Reported measurements

In the laboratory, AgI (powder, 0.14 um emulsion grains, surface-generated interstitials, for Ag) shows an activation energy of ionic conduction of 0.45 eV.

In the laboratory, Li3N (for Li) shows an activation energy of ionic conduction of 0.19 eV.

In the laboratory, (ZrO2)0.92(Y2O3)0.08 (ceramic, grain conductivity, from sigma*T, below 923 K, migration plus association enthalpy, for O) shows an activation energy of ionic conduction of 0.99 eV.

According to lab measurements, AgI (α, for Ag) has an activation energy of ionic conduction of 0.05 eV.

According to lab measurements, La0.95Ca0.05F2.95 (ceramic, LaF3 type solid solution, for F, 428 to 731 K) has an activation energy of ionic conduction of 0.4 eV.

According to lab measurements, NH4H2PO4 (extrinsic, CrO4-doped, for H) has an activation energy of ionic conduction of 0.59 eV.

According to lab measurements, HfO2 (ceramic, at pO2 of 1e-10 bar, low-density ceramic, for O) has an activation energy of ionic conduction of 1.1 eV.

In the laboratory, Y0.15Mo0.05Er0.05Bi0.75O1.575 (Fm-3m, ceramic, cubic fluorite, high-temperature range, for O, 873 to 1073 K) shows an activation energy of ionic conduction of 0.57 eV.

According to lab measurements, Li5La3Ta2O12 (garnet, for Li) has an activation energy of ionic conduction of 0.56 eV.

According to lab measurements, AgCl (intrinsic, for Ag) has an activation energy of ionic conduction of 0.8 eV.

In the laboratory, LiNbO3 (in equilibrium with Li2O, 1 atm O2, above 700 C, for Li) shows an activation energy of ionic conduction of 1.9 eV.

According to lab measurements, Li7P3S11 (P-1, triclinic, glass-ceramic, amorphous phase surrounds crystalline domains, for Li) has an activation energy of ionic conduction of 0.19 eV.